- H2MoO3: unit cell (measured) a = 3.897 Å, b = 13.554 Å, c = 4.053 Å
- PrNi3Ga2 (HoNi2.6Ga2.4 type): unit cell (measured) a = 8.82 Å, c = 4.152 Å
- Na6Cs2Ge(OH)6Ga6Ge6O24 (cancrinite type): unit cell (measured) a = 12.95 Å, c = 5.117 Å
- NaOH(H2O)3.5 (monoclinic): unit cell (measured) a = 11.64 Å, c = 6.49 Å